Measured properties

composition & method & bond length [Å] \\
\hline
NiZr (crystalline compound, shortest Ni-Zr distance, for Ni-Zr) & experiment & 2.66 \\